Measured properties

## Zr0.82Ca0.18O1.82 (ceramic, sintered 8 h 2000 C, for O, 873 to 1473 K)
Experimental results
activation energy of ionic conduction: 28 kcal/mol

## Zr0.85Sm0.3O2.15 (for O)
Experimental results
activation energy of ionic conduction: 26 kcal/mol

## K2W4O13 (for K)
Experimental results
activation energy of ionic conduction: 3.9 kcal/mol

## KHF2 (apparent, same in alpha and beta phases, for H)
Experimental results
activation energy of ionic conduction: 21 kcal/mol

## ZrNa0.8H1.2(PO4)2 (α, partly exchanged sodium form, interlayer spacing 7.2 A)
Experimental results
activation energy of ionic conduction: 17 kcal/mol

## Zr0.9Sc0.2O2.1 (ceramic, for O, 773 to 1273 K)
Experimental results
activation energy of ionic conduction: 20 kcal/mol

## Zr0.92Yb0.16O2.08 (ceramic, 8 mol% Yb2O3, in Ar, below 700 C, for O, 673 to 973 K)
Experimental results
activation energy of ionic conduction: 30 kcal/mol

## Zr0.9Y0.2O2.1 (ceramic, for O, 1073 to 1573 K)
Experimental results
activation energy of ionic conduction: 20 kcal/mol